Reported measurements

By experiment, one obtains for CdTe (at 3390 nm, cubic, point group -43m, r41) a Pockels coefficient of 6.8 pm/V.